Researchers measured Sn (FCC lattice) and found that its density is 5.765 g/cm³. When Ta2C is measured, the density is 15 g/cm³. When Ca3Al2O6 (Pa-3, cubic) is measured, the density is 3.03 g/cm³. Researchers measured CuSm3GeS7 (hexagonal, calculated from X-ray cell) and found that its density is 5.3768 g/cm³.